Values from experiment

La (hexagonal, zero magnetic field) by measurement -> superconducting temperature 4.8 K
Hg0.8Ru0.2Ba2CuO4.2 (1201, midpoint, as synthesised) by measurement -> superconducting temperature 91 K
YbMo6Se8 (Chevrel phase, upper end of transition width, zero pressure) by measurement -> superconducting temperature 5.8 K
Bi2Sr2CaCu2O8 (Bi-2212) by measurement -> superconducting temperature 74 K
Nb3Al (Pm-3n, Cr3Si type) by measurement -> superconducting temperature 17 K
ErRh1.1Sn3.6 (upper transition of re-entrant superconductor) by measurement -> superconducting temperature 1.2 K
Rb3C60 (powder, fcc, onset, nominal composition, C60 grown from toluene) by measurement -> superconducting temperature 30 K
Bi2Sr2CaCu2O8 (film, 2212, zero resistivity, c-axis oriented CVD film on MgO, weak 2201 impurity) by measurement -> superconducting temperature 84 K
LaRh3 by measurement -> superconducting temperature 2.6 K
NbN (film, 6 nm thick film on silicon, after patterning) by measurement -> superconducting temperature 9.5 K
Nb (low residual resistivity ratio) by measurement -> superconducting temperature 9.2 K
Mo2GaC (MAX phase, approximate value) by measurement -> superconducting temperature 4 K
Ti0.42Zr0.14Hf0.14Nb0.3 (annealed 1 h at 500 C) by measurement -> superconducting temperature 5.8 K
YBa2Cu3O6.9 by measurement -> superconducting temperature 91 K
W3Si (Pm-3n, A15) by measurement -> superconducting temperature 1.2 K
Mo (film, vapour-quenched disordered film, not bulk) by measurement -> superconducting temperature 8.5 K